Reported measurements

In the laboratory, Na2MgAl10O17 (R-3m, β"-alumina) shows a unit cell of a = 5.614 Å, c = 33.85 Å.
In the laboratory, Pb5Sb4S11 (boulangerite, orthorhombic 4 A cell) shows a unit cell of a = 21.24 Å, b = 23.51 Å, c = 4.04 Å.
In the laboratory, SnS2 shows a unit cell of c = 5.885 Å.
According to lab measurements, H1.25Al11O17.125 (P63/mmc, β-alumina, ion-exchanged) has a unit cell of c = 22.677 Å.
In the laboratory, (Sc0.94Dy0.06)15C19 (P-421c, Sc15C19 type) shows a unit cell of a = 7.53 Å.
According to lab measurements, Ta4.5Si (hexagonal) has a unit cell of a = 6.1 Å, c = 4.92 Å.
According to lab measurements, V2C (hexagonal close-packed) has a unit cell of a = 2.902 Å, c = 4.577 Å.
In the laboratory, Sr10(PO4)6F2 (apatite) shows a unit cell of a = 9.719 Å.